- Si (for Ba): defect level above the valence band (lab-measured) 0.5 eV